Laboratory data

Cu2SnTe3 (melting or peritectic decomposition) | measured | melting point 680 K